Reported measurements

[measured] Si (neutral donor pair, 1s(A1g) ground state, for Se2 pair): defect level below the conduction band = 206.4 meV